The band gap is 2.04 eV for Tl6SI4 and 2.8 eV for Tl4CdI6.